Ta (atomisation enthalpy at 298 K, from standard state, 298 K) | measured | cohesive energy 782 kJ/mol
Rh (atomization enthalpy at 25 C, 298 K) | measured | cohesive energy 556 kJ/mol
BP | measured | cohesive energy 984 kJ/mol
W (atomisation enthalpy) | measured | cohesive energy 851 kJ/mol
Pt (sublimation enthalpy at 298 K, 298 K) | measured | cohesive energy 566 kJ/mol
Se (trigonal, standard enthalpy of atomisation, 298 K) | measured | cohesive energy 227 kJ/mol
Ca (enthalpy of atomisation at 298.15 K, 298 K) | measured | cohesive energy 179 kJ/mol
Ba (Im-3m, bcc, standard enthalpy of atomisation) | measured | cohesive energy 175 kJ/mol
Na (sublimation enthalpy to atoms) | measured | cohesive energy 109 kJ/mol
Ti | measured | cohesive energy 470 kJ/mol
Ru (P63/mmc, hcp, standard enthalpy of atomisation at 298 K, 298 K) | measured | cohesive energy 651 kJ/mol
B (standard enthalpy of atomization at 298 K, 298 K) | measured | cohesive energy 582 kJ/mol
Ga (standard enthalpy of atomization) | measured | cohesive energy 272 kJ/mol
Cu (0 K) | measured | cohesive energy 336 kJ/mol
Al (enthalpy of atomization) | measured | cohesive energy 314 kJ/mol
Se (enthalpy of atomization at 298.15 K, 298.15 K) | measured | cohesive energy 227 kJ/mol